Laboratory data

| compound | linear thermal expansion coefficient [10⁻⁶/K], lab-measured |
|---|---|
| As2Se3 (amorphous, glass) | 24.6 |
| Al2O3 (along a) | 7.4 |
| Al2TiO5 (pseudobrookite, along c, 293 to 1273 K) | -2.6 |
| CeO2 (ceramic, 300 to 600 K) | 10 |
| Mg2Al4Si5O18 (hexagonal cordierite (indialite structure), along a, 298 to 912 K) | 3.27 |
| LaCr0.2Co0.8O3 (ceramic) | 20.9 |
| Zr (mean coefficient) | 5.8 |
| Na (Im-3m, bcc, 293 K) | 70.2 |
| Al6Si2O13 (mullite, approximate mean, 293 to 1673 K) | 4.5 |
| U (α, along b, 273 to 573 K) | -1.3 |
| CeC2 (293 to 1273 K) | 9.9 |
| CdSnAs2 (300 K) | 4.7 |
| Ti (α, mean from 20 °C, 293 to 873 K) | 10.1 |
| Pu (δ, 583 to 725 K) | -8.6 |
| SiO2 (quartz, along c, 100 K) | 4 |
| AlN (P63mc, wurtzite, along a) | 2.8 |
| Y2(WO4)3 (Pbcn, ceramic, orthorhombic Sc2(WO4)3 type, bulk average, sintered) | -5.8 |
| Al2O3 (sapphire, along c, 323 K) | 6.7 |
| SiC (reinforcement particles) | 3.4 |
| NbBe12 (tetragonal, 293 to 1700 K) | 16.6 |
| W2C (hexagonal) | 5.9 |
| ZnS (β (cubic)) | 6.8 |
| Er2(Pt(CN)4)3(H2O)21 (along c, 295 K) | 135 |
| ZrB2 (P6/mmm, ceramic, AlB2 type (C32)) | 6.88 |
| Pd (500 K) | 13.2 |
| Pt | 8.7 |
| Cr (Im-3m, bcc) | 6.5 |
| AlN (ceramic, hot-pressed, 293 to 473 K) | 4.3 |
| NH4NO3 (IV, along c, 296 K) | 51 |
| Na (150 K) | 58 |
| Al2O3 (sapphire, average over crystal directions, 300 K) | 5.4 |
| KCl (400 K) | 39.7 |